Laboratory data

[measured] Na0.5Bi4.5Ti4O15 (at 1 kHz, with 0.5 wt% CeO2 added): static permittivity = 146
[measured] Ba3.6Sr0.9Nd9Ti18O54 (ceramic, at microwave frequencies): static permittivity = 86.7
[measured] PbSO4 (at 10 kHz, 293 K): static permittivity = 14.3
[measured] SiC: static permittivity = 10.03
[measured] Pb(Mg0.3333Nb0.6667)O3 (approximate value, 298 K): static permittivity = 13000
[measured] Bi0.3Pb0.7Sc0.3Ti0.6Mn0.0333Nb0.0667O3 (ceramic, perovskite, approximate, frequency-independent region, 298 K): static permittivity = 600
[measured] PbTiO3 (tetragonal perovskite, along c): static permittivity = 55
[measured] BaTi5O11 (ceramic, monoclinic, microwave frequency): static permittivity = 42